Reported measurements

[experimental] K (3p1/2, for K): core-level binding energy = 18.3 eV
[experimental] C2F (graphite fluoride (C2F)n, 1s, lower of two peaks, referenced to graphite C 1s 284.2 eV, for C): core-level binding energy = 288.5 eV
[experimental] Ag (3s, for Ag): core-level binding energy = 719 eV
[experimental] BaSO4 (4d3/2, for Ba): core-level binding energy = 93 eV
[experimental] SnO2 (film, 3d3/2, for Sn): core-level binding energy = 494.79 eV
[experimental] Eu (4d3/2, for Eu): core-level binding energy = 133 eV
[experimental] SrO (O 1s, from SrO2 annealed in vacuum, for O): core-level binding energy = 528.8 eV
[experimental] MgO (2p, for Mg): core-level binding energy = 50.8 eV
[experimental] Pt (4p3/2, for Pt): core-level binding energy = 519 eV
[experimental] V (2p1/2, for V): core-level binding energy = 520 eV
[experimental] TiN (Ti 2p3/2, for Ti): core-level binding energy = 455.6 eV
[experimental] Si (2p, for Si): core-level binding energy = 99 eV
[experimental] AgBr (3d5/2, for Ag): core-level binding energy = 368.2 eV
[experimental] SiO2 (amorphous, film, O 1s, thermal oxide under thin Ca layer, unheated, for O): core-level binding energy = 532.94 eV
[experimental] BaCO3 (powder, 1s, for O): core-level binding energy = 531.2 eV
[experimental] CdTe (3d5/2, for Cd): core-level binding energy = 405.2 eV
[experimental] TiO2 (O 1s, for O): core-level binding energy = 529.7 eV
[experimental] UO2 (uraninite, 4f5/2, fitted component in mixed UO2 and uranium fluoride sample, for U): core-level binding energy = 392 eV
[experimental] ZnCl2 (3d, for Zn): core-level binding energy = 11.4 eV
[experimental] Fe (Fe 2p, metallic component under corrosion layer on steel, for Fe): core-level binding energy = 706.8 eV
[experimental] Nd (5p, unsplit, for Nd): core-level binding energy = 22 eV
[experimental] TiO2 (2p3/2, bulk component, for Ti): core-level binding energy = 458.41 eV
[experimental] Ni(OH)2 (film, 2p3/2, fitted component of Ni coating surface, for Ni): core-level binding energy = 856.3 eV
[experimental] Yb (4p3/2, for Yb): core-level binding energy = 339.9 eV